Laboratory data

[measured] Ca3Al2(SiO4)3 (grossularite): thermal conductivity = 5.644 W/(m K)